Reported measurements

When TbB4 (tetragonal) is measured, the unit cell is a = 7.118 Å, c = 4.029 Å.